MgO (for O) was studied experimentally, and its vacancy migration energy equals 62 kcal/mol.
NaCl (for Na) was studied experimentally, and its vacancy migration energy equals 17.7 kcal/mol.
As measured, NaCl (anion vacancy, for Cl) is found to have a vacancy migration energy of 26 kcal/mol.